compound	second-harmonic coefficient (measured) [pm/V]
AgInSe2 (at 10600 nm, d36)	55.9
CdSe (at 10600 nm, hexagonal (6mm), d15)	18
KNbO3 (at 1064.2 nm, d15, point group mm2)	-12.36
BiB3O6 (at 1079.5 nm, d36)	2.4
KH2PO4 (d14)	0.42
KH2PO4 (at 1060 nm, d14 (xyz))	0.49
KH2PO4 (at 1058.2 nm, tetragonal, d14)	0.49
LiNbO3 (at 1064 nm, d31, Li/Nb = 0.852, relative to quartz d11)	-3.45
Ba2NaNb5O15 (d31)	-15
Ca(IO3)2(H2O)6 (at 1064 nm, d24)	0.036
Li2SO4(H2O) (d21)	0.12
LiB3O5 (d21 (= d16), principal dielectric axes)	-0.67
RbH2PO4 (at 1060 nm, d36)	0.41
AgGaGeS4 (at 1060 nm, d31)	15
LiB3O5 (d32)	-0.67
Li(N2H5)BeF4 (at 1064 nm, d33)	0.32